Experimental results

[lab-measured] Ba (Im-3m, bcc, 293 K): heat capacity = 27.172 J/(mol K)
[lab-measured] CaAl2Si3O10(H2O)3 (scolecite, 298.15 K): heat capacity = 382.81 J/(mol K)
[lab-measured] Li2Si2O5 (298.15 K): heat capacity = 138.07 J/(mol K)
[lab-measured] Mg3N2 (298 K): heat capacity = 104.6 J/(mol K)
[lab-measured] Ca (mean over 0 to 100 C, 273 to 373 K): heat capacity = 25 J/(mol K)
[lab-measured] Cs (listed as c_v, 293 K): heat capacity = 30.6 J/(mol K)
[lab-measured] Zn (hexagonal): heat capacity = 25 J/(mol K)
[lab-measured] VN (cubic): heat capacity = 41 J/(mol K)
[lab-measured] NiS (millerite, 298 K): heat capacity = 47.11 J/(mol K)
[lab-measured] Au (298.15 K): heat capacity = 25.57 J/(mol K)
[lab-measured] Cu0.9Ni0.1 (285 K): heat capacity = 24 J/(mol K)
[lab-measured] Zr (hexagonal, 293 K): heat capacity = 25.4 J/(mol K)
[lab-measured] Mg (298.16 K): heat capacity = 24.85 J/(mol K)
[lab-measured] SiC (298 K): heat capacity = 26.8 J/(mol K)
[lab-measured] P (yellow, constant value fitted over 272-317 K, 298 K): heat capacity = 22.9 J/(mol K)
[lab-measured] UO2.25 (298.15 K): heat capacity = 73.34 J/(mol K)
[lab-measured] S (monoclinic, mean over the temperature range, 273 to 325 K): heat capacity = 24.27 J/(mol K)
[lab-measured] Al2SiO4F2 (topaz, mean over range, colourless transparent, 285 to 373 K): heat capacity = 153.8 J/(mol K)
[lab-measured] CaZrTi2O7 (zirconolite, 298.15 K): heat capacity = 211.9 J/(mol K)
[lab-measured] Al2O3 (sapphire, 300 K): heat capacity = 81.5 J/(mol K)
[lab-measured] KBO2 (R-3c, 298 K): heat capacity = 67.04 J/(mol K)
[lab-measured] Na0.89Ca0.11Al1.11Si2.89O8 (oligoclase, 295 K): heat capacity = 220 J/(mol K)
[lab-measured] Ba(OH)2(H2O)8: heat capacity = 368 J/(mol K)
[lab-measured] Ba (298 K): heat capacity = 28.2 J/(mol K)
[lab-measured] Fe4N (298 K): heat capacity = 122.4 J/(mol K)
[lab-measured] Ga (298 K): heat capacity = 26.6 J/(mol K)
[lab-measured] Li (listed as constant-volume value, 298 K): heat capacity = 24.4 J/(mol K)
[lab-measured] HfN (cubic): heat capacity = 44.2 J/(mol K)
[lab-measured] FeCO3 (siderite, 300 K): heat capacity = 82.69 J/(mol K)
[lab-measured] Li2SiO3 (298.15 K): heat capacity = 100.48 J/(mol K)
[lab-measured] Al2O3 (R-3c, sapphire, 298 K): heat capacity = 77.9 J/(mol K)
[lab-measured] FeSO4 (318 K): heat capacity = 106 J/(mol K)